Reported measurements

Experiment gives ZrSiO4 (zircon, for He) a diffusion prefactor D0 of 0.46 cm²/s.
Experiments find that Fe (austenite (γ, fcc), for C) has a diffusion prefactor D0 of 0.67 cm²/s.
Experiment gives Co (polycrystal, paramagnetic, for Co, 1465 to 1570 K) a diffusion prefactor D0 of 0.17 cm²/s.
Experiment gives Cu2O (polycrystal, for Cu, 1070 to 1270 K) a diffusion prefactor D0 of 0.036 cm²/s.
Experiments find that Mg (P63/mmc, hcp, first of two lattice directions, for Mg) has a diffusion prefactor D0 of 1 cm²/s.
Experiments find that Ge (for Tl, 1073 to 1203 K) has a diffusion prefactor D0 of 1700 cm²/s.
Experiments find that Ge (for Ge) has a diffusion prefactor D0 of 18 cm²/s.
Experiments find that Co0.699Ni0.301 (for Ni, 1321 to 1519 K) has a diffusion prefactor D0 of 0.67 cm²/s.
Experiment gives U (Im-3m, polycrystal, γ, for Mn, 1060 to 1212 K) a diffusion prefactor D0 of 0.00018 cm²/s.
Experiment gives AgCl (for Cs) a diffusion prefactor D0 of 0.2 cm²/s.
Experiment gives Mo0.2Ni0.8 (polycrystal, for Mo, 1223 to 1573 K) a diffusion prefactor D0 of 0.25 cm²/s.
Experiments find that Si (for Sb) has a diffusion prefactor D0 of 0.21 cm²/s.